Measured properties

| composition | density [g/cm³], measured |
|---|---|
| Ge5Bi2Te8 (trigonal, calculated from X-ray cell) | 6.9 |
| U (approximate value, 293 K) | 19 |
| I (293 K) | 4.9 |
| Pu (monoclinic, 293 K) | 20 |